Q: What unit cell has been measured for CuInTe2 (I-42d, chalcopyrite)?
A: a = 6.195 Å, c = 12.39 Å.

Task: give the experimental result for CaSe (Fm-3m, NaCl type).
Answer: unit cell a = 5.92 Å

Task: give the experimental result for Cu3P (P-3m1, high-temperature hexagonal, modification stable above 550 C).
Answer: unit cell a = 4.092 Å, c = 7.186 Å

Q: What unit cell has been measured for K4(UO2)(CO3)3 (agricolaite)?
A: a = 10.238 Å, b = 9.193 Å, c = 12.211 Å.